Measured properties

Measurements on Ni43Mn38Ga19 (Fm-3m, L2_1, austenite, above room temperature) yield a unit cell of a = 5.923 Å. By experiment, one obtains for K2(UO2)2(Si2O5)3(H2O)4 (weeksite, orthorhombic pseudo-cell, true cell parameters doubled) a unit cell of a = 7.106 Å, b = 17.9 Å, c = 7.087 Å. Measurements on Mg0.8Cd0.2Fe1.98Sm0.02O4 (Fd-3m, ceramic, spinel, sintered with 2.5 wt% Bi2O3 aid) yield a unit cell of a = 8.47 Å. By experiment, one obtains for Bi4Ti3O12 (layered perovskite, 298 K) a unit cell of a = 5.411 Å, b = 5.448 Å, c = 32.83 Å.